It takes around 3.35 eV to lift an electron across the band gap of zinc oxide (ZnO).

Another example is BaSi₂O₂N₂, with a band gap of 6.6 eV.

The band gap of zinc germanate (Zn₂GeO₄) (4.68 eV) is narrower than that of KH₃(SeO₃)₂ (4.88 eV).